Experiments find that ZnO (film, polycrystalline TCO film) has a band gap of 3.35 eV.